Zirconium(IV) sulfide (ZrS2) exhibits a forbidden gap of about 1.68 eV. NaSn0.5Mn0.5S2's forbidden gap is approximately 0.7 eV. The valence and conduction bands of arsenic monosulfide (As4S4) are separated by around 2.5 eV. SmMo6S8 is a metallic conductor, and has no forbidden gap.